Laboratory data

Ni3B7O13I (eps11, 260 K) was studied experimentally, and its static permittivity equals 14.
CaZrO3 (ceramic, at 1 MHz) was studied experimentally, and its static permittivity equals 25.
As measured, TiO2 (P42/mnm, rutile) is found to have a static permittivity of 96.
KH2PO4 (paraelectric tetragonal, along c, 298 K) was studied experimentally, and its static permittivity equals 21.8.
As measured, Sr0.2Ca0.8TiO3 (ceramic, at 1.4 GHz) is found to have a static permittivity of 181.
As measured, CuCl (F-43m, zincblende, at C-band (GHz)) is found to have a static permittivity of 7.5.
SiO2 (quartz, constant strain, in the basal plane) was studied experimentally, and its static permittivity equals 4.41.
MgO (microwave to millimeter-wave) was studied experimentally, and its static permittivity equals 9.72.
Bi6Zn2Ta4O21 (ceramic, monoclinic, approximate, at microwave frequency, sintered with 0.5 wt% B2O3) was studied experimentally, and its static permittivity equals 63.
As measured, (Ca0.6La0.2667TiO3)0.5(Li0.5Nd0.5TiO3)0.5 (ceramic, microwave frequency) is found to have a static permittivity of 105.
As measured, Na2SO4(H2O)10 (298 K) is found to have a static permittivity of 5.
Li0.25Na0.25Nd0.5TiO3 (ceramic, at microwave (GHz) frequency) was studied experimentally, and its static permittivity equals 130.
As measured, Bi12GeO20 (SAW substrate) is found to have a static permittivity of 38.
Ba2La3Ti3TaO15 (ceramic, at microwave frequency) was studied experimentally, and its static permittivity equals 45.4.
ZnO (along c) was studied experimentally, and its static permittivity equals 8.5.
As measured, Zn1.6Ti0.48Zr0.12Fe0.8O4 (α) is found to have a static permittivity of 36.
PbTe (bulk crystal, n-type, n about 1-10 x 10^17 cm-3, 80 K) was studied experimentally, and its static permittivity equals 900.
As measured, SiO2 (quartz, at high radio frequency, along c) is found to have a static permittivity of 4.6.
As measured, BeO (ceramic, at 1 MHz, 298 K) is found to have a static permittivity of 5.8.
BaTiO3 (perovskite, ferroelectric phase, single-domain, approximate, along c, 298 K) was studied experimentally, and its static permittivity equals 160.
As measured, Sc2O3 (Ia-3, bixbyite) is found to have a static permittivity of 14.
As measured, Sr0.5Ba0.5Nb2O6 (tetragonal, small-signal, along c, 298 K) is found to have a static permittivity of 450.
CdS (hexagonal, constant stress, along c) was studied experimentally, and its static permittivity equals 10.3.
Hg2(N3)2 was studied experimentally, and its static permittivity equals 4.6.